{"formula": "TiO2 (P42/mnm, powder, rutile, pigment, single average value)", "source": "measured", "refractive index": 2.76}
{"formula": "GaSb (at 10000 nm, 300 K)", "source": "measured", "refractive index": 3.843}